| composition | unit cell, measured |
|---|---|
| CrO2 (P42/mnm, rutile) | a = 4.42 Å |
| Rb0.27MnO2 (2x5 tunnel structure, A2/m setting) | a = 15.04 Å, b = 2.89 Å, c = 14.64 Å |
| CoSO4(H2O)6 (moorhouseite) | a = 10.03 Å, b = 7.23 Å, c = 24.23 Å |
| ZnS (P63mc, wurtzite) | a = 3.81 Å, c = 6.23 Å |
| InGaZn6O9 (P63/mmc, (1,6)-type) | a = 3.27 Å, c = 43.26 Å |
| TiO2 (brookite) | a = 9.2 Å, b = 5.44 Å, c = 5.14 Å |
| K2MnCl4(H2O)2 (I4/mmm, tetragonal) | a = 7.42 Å, c = 8.22 Å |
| Mn2SiO3(OH)2(H2O) (nchwaningite) | a = 12.67 Å, b = 7.22 Å, c = 5.34 Å |